{"formula": "PbBi2Nb2O9 (Bi4Ti3O12-related layered perovskite, pseudo-tetragonal subcell)", "source": "measured", "unit cell": "a = 3.88 Å, c = 25.5 Å"}
{"formula": "Ba0.67Ti2.66Cr1.34O8 (hollandite, monoclinic, unique axis c)", "source": "measured", "unit cell": "a = 10.133 Å, b = 9.871 Å, c = 2.953 Å"}
{"formula": "Sr2Nb2O7 (powder)", "source": "measured", "unit cell": "a = 3.954 Å, b = 26.773 Å, c = 5.7 Å"}
{"formula": "TmMnO3 (P63cm, hexagonal)", "source": "measured", "unit cell": "a = 6.062 Å, c = 11.4 Å"}
{"formula": "Pb(UO2)2V2O8(H2O)5 (curienite)", "source": "measured", "unit cell": "a = 10.42 Å, b = 8.49 Å, c = 16.41 Å"}
{"formula": "Co2(OH)3Cl (R-3m, powder)", "source": "measured", "unit cell": "a = 6.84 Å, c = 14.5 Å"}
{"formula": "Na4(AlSiO4)3Cl (sodalite)", "source": "measured", "unit cell": "a = 8.87 Å"}
{"formula": "SiO2 (P43212, low cristobalite)", "source": "measured", "unit cell": "a = 4.97 Å, c = 6.93 Å"}
{"formula": "LuFe4Ge2 (P42/mnm, ZrFe4Si2 type)", "source": "measured", "unit cell": "a = 7.2 Å, c = 3.854 Å"}
{"formula": "Fe0.85Cu0.15NbO4 (polycrystal, monoclinic, nominal composition, 298 K)", "source": "measured", "unit cell": "a = 4.652 Å, b = 5.623 Å, c = 4.999 Å"}
{"formula": "ZrTiO4 (powder, α-PbO2 type)", "source": "measured", "unit cell": "a = 4.804 Å, b = 5.482 Å, c = 5.031 Å"}
{"formula": "Fe7S8 (monoclinic pyrrhotite)", "source": "measured", "unit cell": "a = 12.78 Å, b = 6.86 Å, c = 11.9 Å"}
{"formula": "AgGaGe2Se6 (orthorhombic γ-phase)", "source": "measured", "unit cell": "c = 7.142 Å"}
{"formula": "Tl5Se3 (P4/n, Cr5B3 type)", "source": "measured", "unit cell": "a = 8.54 Å, c = 12.38 Å"}
{"formula": "ZrC (Fm-3m, ceramic, rock-salt, carbide phase sintered with excess carbon)", "source": "measured", "unit cell": "a = 4.697 Å"}
{"formula": "Cs2KCuF6 (Fm-3m)", "source": "measured", "unit cell": "a = 8.894 Å"}